[lab-measured] SiO2 (amorphous, 298 K): static permittivity = 3.807
[lab-measured] BaAl2Ti5O14 (ceramic, microwave frequency, sintered at 1350 C for 3 h): static permittivity = 35.8
[lab-measured] Li2Mg3Ti4O12 (ceramic, cubic, at microwave frequency): static permittivity = 20.2
[lab-measured] Al2O3 (R-3c, ceramic, α, 99.5% pure, 3.87 g/cm3, at 1 kHz, 298 K): static permittivity = 9.8
[lab-measured] NdBa2NbO6 (Fm-3m, at 1 MHz): static permittivity = 42
[lab-measured] Ba2MgWO6 (ceramic, perovskite, microwave frequency): static permittivity = 20
[lab-measured] Ba0.8Pb0.12Ca0.08TiO3 (ceramic, poled, along poling axis, free (constant stress)): static permittivity = 450
[lab-measured] GaAs (cubic, 298 K): static permittivity = 12.9
[lab-measured] LiIO3 (clamped, along a): static permittivity = 8
[lab-measured] KTa0.52Nb0.48O3 (along c, 298 K): static permittivity = 485
[lab-measured] Bi0.6Ba0.2Sr0.2Fe0.6Ti0.4O3 (film, cubic perovskite, at 1 MHz, (111) oriented film on Pt, along [111], 298 K): static permittivity = 1110
[lab-measured] Ba10Ti0.45Sn0.75Ta7.04O30 (polycrystal, 10H, 298 K): static permittivity = 17.6
[lab-measured] HfO2 (film, gate dielectric, approximate): static permittivity = 20
[lab-measured] Al2O3 (ceramic, hot pressed, microwave to millimetre-wave): static permittivity = 9.6
[lab-measured] Nd2Ti2O7 ((110) layered perovskite, at microwave frequency): static permittivity = 36.5
[lab-measured] BN (ceramic, hexagonal, hot-pressed, field perpendicular to pressing direction, at 10 GHz): static permittivity = 4.8